Measured properties

composition	thermal conductivity (lab-measured) [W/(m K)]
As (α, rhombohedral, 298 K)	50
SiO2 (quartz, along c, 373 K)	8.7
Zn (100 K)	122
Mo (1800 K)	84
HfC (approximate value, 1073 K)	30
MgO (ceramic, sintered, low porosity, 296 K)	60
Cu0.686Zn0.314 (approximate, composition converted from wt%, 77 K)	48
Mn (total, at twice the Debye temperature)	11
GdS (approximate, 100 K)	13
Mg (373 K)	168
Ba7.81Ga15.72Si29.83 (6.3e+21 carriers per cm³, 298 K)	1.9
Yb (polycrystal, 200 K)	21